SiC by measurement -> Young's modulus 403 GPa
SiC (ceramic, commercial NC203 ceramic) by measurement -> Young's modulus 435 GPa
U (orthorhombic) by measurement -> Young's modulus 186 GPa
Fe (298 K) by measurement -> Young's modulus 197 GPa
SiO2 (amorphous, film) by measurement -> Young's modulus 64 GPa
Fe (commercial ingot iron, typical value) by measurement -> Young's modulus 207 GPa
Ni (fcc) by measurement -> Young's modulus 204 GPa
Ni (polycrystal, fcc) by measurement -> Young's modulus 205 GPa
Al2O3 (R-3c, polycrystal, alpha, 1273 K) by measurement -> Young's modulus 378.5 GPa
Al2O3 (ceramic, 99.9% pure, translucent) by measurement -> Young's modulus 393 GPa
Al2O3 (ceramic, translucent alumina, commercial grade) by measurement -> Young's modulus 393 GPa
Cu (polycrystal, wrought, deoxidized, soft, in tension) by measurement -> Young's modulus 110 GPa
MgO ((100) face) by measurement -> Young's modulus 250 GPa
Si3N4 (amorphous, film, silicon nitride film) by measurement -> Young's modulus 130 GPa
Fe72Al5Ga2P10C6B4Si1 (amorphous, bulk metallic glass) by measurement -> Young's modulus 150 GPa
H2O (polycrystal, ice, dynamic, fresh-water ice, 258 K) by measurement -> Young's modulus 9.8 GPa
TiB2 (film, hexagonal, thick PVD coating) by measurement -> Young's modulus 600 GPa
Al2O3 (ceramic, approximate value, high-purity alumina) by measurement -> Young's modulus 400 GPa
Cu (from single-crystal elastic compliances, along [111], 298 K) by measurement -> Young's modulus 191 GPa
Ta (bcc) by measurement -> Young's modulus 191 GPa
Al2O3 (polycrystal, alumina) by measurement -> Young's modulus 400 GPa
ZrSiO4 (I41/amd, ceramic, zircon, fired at 1520 C, maximum versus firing temperature, 298 K) by measurement -> Young's modulus 242 GPa
Cu6Sn5 (296 K) by measurement -> Young's modulus 118 GPa
Ti (polycrystal, commercially pure, grades 1 and 4) by measurement -> Young's modulus 110 GPa